Reported measurements

Experiment gives Au (film, at 650 nm, thick annealed film) a refractive index of 0.19. Experiments find that Al2O3 (film, at 215 nm, 158.6 nm film, homogeneous-film Sellmeier dispersion fit) has a refractive index of 1.805. Experiments find that CaCuSi4O10 (at 589 nm, along c) has a refractive index of 1.6053. Experiment gives Be3Al2Si6O18 (at 589 nm, beryl, natural emerald, Gachala, Colombia, in the basal plane) a refractive index of 1.576. Experiments find that La(OH)3 (at 589 nm, in the basal plane) has a refractive index of 1.74. Experiments find that LiNbO3 (at 1064 nm, 5 mol% MgO-doped, congruent melt, Li/Nb = 0.946, along c) has a refractive index of 2.1456. Experiments find that KMg3AlSi3O10F2 (at 589 nm, phlogopite, synthetic F end member, greatest principal value) has a refractive index of 1.549. Experiment gives CuSeO3(H2O)2 (P212121, at 589 nm, chalcomenite, greatest principal value) a refractive index of 1.732. Experiment gives As2O3 (claudetite, biaxial crystal) a refractive index of 1.92. Experiments find that SiC (at 616 nm, uniaxial polytype, not named, in the basal plane) has a refractive index of 2.6411. Experiment gives Ca4B8O15Cl2(H2O)22 (at 589 nm, hydrochlorborite, middle principal value) a refractive index of 1.5036. Experiments find that Ca4B10O19(H2O)7 (at 589 nm, priceite, natural, Oregon, least principal value) has a refractive index of 1.572. Experiment gives (NH4)2Cd(SO4)2(H2O)6 (at 589 nm, greatest principal value) a refractive index of 1.4959. Experiments find that In(OH)3 (at 589 nm, dzhalindite) has a refractive index of 1.716. Experiment gives CaF2 (Fm-3m, at 589 nm, fluorite, approximate) a refractive index of 1.43. Experiments find that SiC (at 589 nm) has a refractive index of 2.67.